Laboratory data

By experiment, one obtains for GeO2 (P42/mnm, rutile, B2g, Raman) a highest zone-centre phonon of 870 cm⁻¹.

By experiment, one obtains for ZnCr2O4 (Fd-3m, spinel, LO, F1u mode) a highest zone-centre phonon of 711 cm⁻¹.

Measurements on ZnCo2O4 (Fd-3m, film, spinel, A1g, Raman-active modes only, cation-disordered electrodeposited film) yield a highest zone-centre phonon of 686 cm⁻¹.

Measurements on GaN (P63mc, wurtzite, E1(LO), low temperature) yield a highest zone-centre phonon of 744 cm⁻¹.

Measurements on PtO (P42/mmc, B1g, highest of Raman-active modes only) yield a highest zone-centre phonon of 657 cm⁻¹.

By experiment, one obtains for ZrS3 (Ag mode, 298 K) a highest zone-centre phonon of 530 cm⁻¹.

Measurements on LiNbO3 (R3c, E LO mode) yield a highest zone-centre phonon of 880 cm⁻¹.

Measurements on Cu2O (Pn-3m, LO, infrared-active mode) yield a highest zone-centre phonon of 662 cm⁻¹.

Measurements on Fe2O3 (R-3c, corundum, Eu LO) yield a highest zone-centre phonon of 662 cm⁻¹.

By experiment, one obtains for CdS (wurtzite, E1(LO), 77 K) a highest zone-centre phonon of 307 cm⁻¹.